| compound | Young's modulus [GPa], experimental |
|---|---|
| Ni | 205.8 |
| Sr (Fm-3m, fcc) | 16 |
| Cu (polycrystal, quasistatic, commercial heat-exchanger material, 525 K) | 101 |
| Si3N4 (amorphous, film, stoichiometric film) | 270 |
| Sn (tetragonal (white tin)) | 53 |
| HfC0.97 (preferred value, hot-pressed) | 462 |
| SiC (β) | 447 |
| Al2O3 (ceramic, 99.9% alumina) | 386 |
| Zr (α, hcp, along c, 298 K) | 125 |
| SiC (polymer-derived fibre, highest value reached) | 440 |
| Al2O3 (ceramic, sintered, ca. 5% porosity) | 365 |
| Ti0.497Ni0.503 (polycrystal, austenite, shape-memory fiber, annealed 773 K and quenched) | 67 |